Values from experiment

composition	unit cell (measured)
AuZn3 (Pm-3n, cubic)	a = 7.903 Å
NaBr (cubic)	a = 5.977 Å
B3N3H6 (tetragonal, 115 K)	a = 5.428 Å, c = 16.279 Å
Na2Fe(SO4)2(OH)(H2O)3 (sideronatrite)	a = 7.27 Å, b = 20.5 Å, c = 7.15 Å
Fe3O3(PO4) (R3m, grattarolaite)	a = 7.994 Å, c = 6.855 Å
Cs2NaCeBr6 (Fm-3m, cubic elpasolite (K2NaAlF6 type))	a = 11.503 Å
KPaF6 (orthorhombic)	a = 5.64 Å, b = 11.54 Å, c = 7.98 Å
K2TiCl6 (cubic)	a = 9.78 Å
CoSn2 (I4/mcm, C16 (CuAl2 type))	a = 6.361 Å, c = 5.452 Å
CaThO3 (perovskite)	a = 4.37 Å
Ca2Fe3O2(AsO4)3(H2O)2 (kolfanite)	a = 17.86 Å, b = 19.66 Å, c = 11.11 Å
(TaSe4)2I (I422, tetragonal)	a = 9.531 Å, c = 12.824 Å